Values from experiment

According to lab measurements, ZrAl3 has a microindentation hardness of 560 kgf/mm².

In the laboratory, VC0.85 shows a microindentation hardness of 2094 kgf/mm².

According to lab measurements, PbS (Fm-3m, (100) face, rock-salt, bulk value) has a microindentation hardness of 78 kgf/mm².

According to lab measurements, Pd (film, electrodeposited from chloride bath, as deposited) has a microindentation hardness of 189 kgf/mm².

In the laboratory, ZrC (120 g load) shows a microindentation hardness of 2400 kgf/mm².

According to lab measurements, CuAu (short-term, 30 s under load, 698 K) has a microindentation hardness of 93.3 kgf/mm².

In the laboratory, ThSi2 (α, tetragonal) shows a microindentation hardness of 1120 kgf/mm².

In the laboratory, TiC (film, reactively evaporated, deposited at 1120 C, 298 K) shows a microindentation hardness of 4160 kgf/mm².

According to lab measurements, ScB28 (R-3m, β-boron type solid solution, 50 g load) has a microindentation hardness of 4210 kgf/mm².

According to lab measurements, CoSbS (Pbca, paracostibite, 15 g load) has a microindentation hardness of 1009 kgf/mm².

In the laboratory, Bi0.466Sb0.534 (polycrystal, equilibrium sample, composition converted from wt.%) shows a microindentation hardness of 101 kgf/mm².

In the laboratory, CrB2 (hexagonal) shows a microindentation hardness of 1800 kgf/mm².

In the laboratory, W (film, deposited at 600 °C, 298 K) shows a microindentation hardness of 720 kgf/mm².

In the laboratory, BP (F-43m, sphalerite) shows a microindentation hardness of 3700 kgf/mm².

In the laboratory, TaN (50 g load, 293 K) shows a microindentation hardness of 1300 kgf/mm².

According to lab measurements, VC (face-centred cubic) has a microindentation hardness of 2800 kgf/mm².

According to lab measurements, Pd0.688Ni0.312 (film, electrodeposited from aminochloride bath, 100 g load) has a microindentation hardness of 290 kgf/mm².

According to lab measurements, WB (50 g load) has a microindentation hardness of 3750 kgf/mm².

According to lab measurements, V5Si3 (P63/mcm, hexagonal, stabilized by carbon, boron or nitrogen) has a microindentation hardness of 1430 kgf/mm².

According to lab measurements, NbN (50 g load, 293 K) has a microindentation hardness of 1396 kgf/mm².

According to lab measurements, Ni0.8Ag0.2 (film, electrodeposited, supersaturated solid solution, before ageing) has a microindentation hardness of 460 kgf/mm².

In the laboratory, HgSe ((100) face, loads of 30 and 100 g) shows a microindentation hardness of 28 kgf/mm².

According to lab measurements, SrAl4 has a microindentation hardness of 160 kgf/mm².

In the laboratory, TiC (film, reactively evaporated, deposited at 520 C, 298 K) shows a microindentation hardness of 2710 kgf/mm².

According to lab measurements, TiN (fcc) has a microindentation hardness of 2450 kgf/mm².

According to lab measurements, Cr7C3 has a microindentation hardness of 2200 kgf/mm².

In the laboratory, Mo2B5 (120 g load) shows a microindentation hardness of 2950 kgf/mm².

In the laboratory, Mo3Si (Pm-3n, ceramic, A15, 100 g load, hot-pressed) shows a microindentation hardness of 1310 kgf/mm².

According to lab measurements, MoSi2 (120 g load) has a microindentation hardness of 950 kgf/mm².

In the laboratory, TlAsSe2 (amorphous) shows a microindentation hardness of 92 kgf/mm².

According to lab measurements, YB12 (Fm-3m, UB12 type, 100 g load, 10 s loading time, 293 K) has a microindentation hardness of 3200 kgf/mm².

In the laboratory, Cr7C3 (50-200 g load) shows a microindentation hardness of 1600 kgf/mm².